- AlPO4(H2O)2 (variscite): density (experimental) 2.59 g/cm³